formula	activation energy of diffusion (experimental) [kcal/mol]
Zn (polycrystal, for Zn, 473 to 688 K)	22.7
Ti (β, for Nb)	39.3
VC (for C, 2433 to 2943 K)	58.3
Fe0.99998Pb0.00002 (for Fe, 1023 to 1163 K)	58.35
Cu (for Au)	50
AuCd (β, approximate value, 50 at.% Cd, for Cd)	28
Bi2Se3 (C33, for Sb, 633 to 773 K)	29.5
CoO (cation-deficient Co1-yO, at oxygen pressure 0.331 atm, for Co, 1223 to 1573 K)	37